Pb (sublimation enthalpy) by measurement -> cohesive energy 195 kJ/mol
P (white, 298 K) by measurement -> cohesive energy 314.64 kJ/mol